Reported measurements

Bi2Se3 (369 K) | measured | density 7.469 g/cm³
Mg3(SO4)2(OH)2(H2O)2 (Pbcm, orthorhombic, X-ray density from cell) | measured | density 2.476 g/cm³
Na3AgSnS4 (monoclinic, calculated from X-ray cell) | measured | density 3.458 g/cm³
Al6Si2O13 (mullite) | measured | density 3.13 g/cm³
CuCr2O7(H2O)2 | measured | density 2.283 g/cm³
SmI2 (P21/c) | measured | density 5.47 g/cm³
Pb (Fm-3m, fcc, average of six determinations, rolled and electrolytic lead, 298 K) | measured | density 11.331 g/cm³
LiH (Fm-3m, rock-salt) | measured | density 0.772 g/cm³
Al2Mg4(OH)12(CO3)(H2O)3 (quintinite, given as specific gravity) | measured | density 2.14 g/cm³
LaP | measured | density 5.157 g/cm³
Na12Fe2Ti4Si24O65 (narsarsukite, 293 K) | measured | density 2.751 g/cm³
Ba3Cu1.2Zn0.4Mn0.4Fe24O41 (P63/mmc, ceramic, Z-type hexaferrite, 298 K) | measured | density 5.36 g/cm³
K2Sb(PO4)O2 (Pnma, orthorhombic, X-ray density from cell) | measured | density 3.53 g/cm³
Ce1.32Pb1.68Ge1.67Se7 (hexagonal, calculated from X-ray cell) | measured | density 6.31 g/cm³
NdSF (P4/nmm, tetragonal PbFCl type) | measured | density 6.23 g/cm³
Ce3Br(SiS4)2 (monoclinic) | measured | density 4.087 g/cm³
CaMg(CO3)2 (dolomite, approximate, natural mineral) | measured | density 2.85 g/cm³
CeBa2ZrO5.5 (Fm-3m) | measured | density 6.3 g/cm³
Mn3(PO4)(BO3)(H2O)3 (Pnma, seamanite) | measured | density 3.08 g/cm³
FeS2 (Pa-3, pyrite, specific gravity, rounded) | measured | density 5 g/cm³
P3N3F6 (cyclic trimer) | measured | density 2.237 g/cm³
LiFeO2 (cubic) | measured | density 4.368 g/cm³
NaF | measured | density 2.8 g/cm³
Fe2O3 (R-3c, hematite, mineral, given as specific gravity) | measured | density 5.26 g/cm³
TiO2 (P42/mnm, rutile) | measured | density 4.18 g/cm³
(Fe0.9Mg0.1)2SiO4 (Fd-3m, γ (spinel), 296 K) | measured | density 4.718 g/cm³
MgHAsO4(H2O)4 (brassite) | measured | density 2.28 g/cm³
Be3Al2Si6O18 (P6/mcc, beryl (emerald)) | measured | density 2.72 g/cm³
Mg3Sb2 (P-3m1, trigonal) | measured | density 4.09 g/cm³
CaAl2Si2O8 | measured | density 2.77 g/cm³
Pb5(AsO3)3Cl (P63/m, finnemanite, measured specific gravity) | measured | density 7.265 g/cm³
MgAl2O4 (spinel, natural) | measured | density 3.6 g/cm³